Laboratory data

Au (at 2000 nm) | experimental | extinction coefficient 12.6
InP (at 590.4 nm, 740 K) | experimental | extinction coefficient 0.45573
Al (at 650 nm, 298 K) | experimental | extinction coefficient 7.79
TiO2 (film, at 700 nm) | experimental | extinction coefficient 0.01
Ti (polycrystal, at 124 nm) | experimental | extinction coefficient 0.88
Cu (at 1060 nm, 298 K) | experimental | extinction coefficient 6.93
Fe3AlC0.8 (at 545 nm) | experimental | extinction coefficient 2.36
SiO2 (amorphous, at 9091 nm, vitreous silica, at 1100 cm-1, peak of k in Si-O-Si stretch band) | experimental | extinction coefficient 2.82
Ti (at 775 nm) | experimental | extinction coefficient 3.45
Si (at 475 nm) | experimental | extinction coefficient 0.11
Pt (film, at 580 nm) | experimental | extinction coefficient 3.2
Cu (film, at 284 nm) | experimental | extinction coefficient 1.638
Ru (at 488 nm, along c) | experimental | extinction coefficient 4.33
Cr5Si3 (film, at 210.1 nm, polycrystalline film) | experimental | extinction coefficient 0.928
GaP (at 452 nm) | experimental | extinction coefficient 0.0312
Ag (at 1000 nm) | experimental | extinction coefficient 7.8
Si (amorphous, at 248 nm) | experimental | extinction coefficient 2.76
InP (at 500 nm) | experimental | extinction coefficient 0.47
In (at 1560 nm, 298 K) | experimental | extinction coefficient 11.3
Ga (film, at 640 nm, thin solid film) | experimental | extinction coefficient 2.0943
LiF (at 17860 nm) | experimental | extinction coefficient 1.11
Pt (at 10000 nm) | experimental | extinction coefficient 38
Cr (at 550 nm) | experimental | extinction coefficient 4.42
Ag (film, at 550 nm) | experimental | extinction coefficient 3.3
Si (at 436 nm) | experimental | extinction coefficient 0.175
Cu (film, at 700 nm, evaporated copper) | experimental | extinction coefficient 4.049
TiSi2 (at 619.9 nm, C54, along a) | experimental | extinction coefficient 2.943
InP (at 88.5 nm) | experimental | extinction coefficient 0.706
Pt (film, at 4649 nm) | experimental | extinction coefficient 15.499
Ti (polycrystal, at 476.9 nm) | experimental | extinction coefficient 2.34
Ag (film, at 200 nm) | experimental | extinction coefficient 1.23
Mo (at 578 nm, bulk sample) | experimental | extinction coefficient 3.41